Reported measurements

In the laboratory, Ni (fcc) shows a Young's modulus of 208 GPa.